Measured properties

compound, source, core-level binding energy [eV]
"Ta (4f7/2, for Ta)", measured, 21.6
"Zr (2p1/2, for Zr)", measured, 2307
"Y2O3 (film, 3d5/2, trace carbon impurity, for Y)", measured, 156.4
"Ba (3s1/2, for Ba)", measured, 1293
"K2TiF6 (3p, charging-corrected, relative to vacuum, for K)", measured, 22.2
"V (2p3/2, for V)", measured, 512.4
"Ba0.9Ce0.1Mn0.7Cu0.3O3 (Mn 2p3/2, deconvoluted Mn(III) component, nominal composition, for Mn)", measured, 641.3
"CuF2 (2p3/2, screened final-state peak, for Cu)", measured, 936.4
"Nb (4p1/2, for Nb)", measured, 32.6
"Cs7O (3d3/2, for Cs)", measured, 740.7
"Bi (4f7/2, for Bi)", measured, 157
"SiO2 (Si 2p, silica in rice husk ash, for Si)", measured, 103
"CuO (1s, C 1s set at 284.9 eV, for O)", measured, 529.8
"Zn(OH)2 (film, O 1s, component peak in chemical-bath ZnS(O,OH) film on Ni, for O)", measured, 531.2
"K2PdCl4 (3d5/2, for Pd)", measured, 337.9
"Re (3s, for Re)", measured, 2932
"Re (film, 4f5/2, fitted component at as-deposited Cu(Re)/SiO2 interface, for Re)", measured, 42.5
"Ta (4f5/2, for Ta)", measured, 23.5
"Cu2ZnSnS4 (film, 2p3/2, for S)", measured, 161.75
"CrOOH (2p, for Cr)", measured, 577
"Fe2O3 (α, 2p3/2, for Fe)", measured, 710.8
"Ru (3s, for Ru)", measured, 586.2
"KBr (3p1/2, for Br)", measured, 190
"MoO3 (film, 3d5/2, oxide formed on Mo, for Mo)", measured, 232.3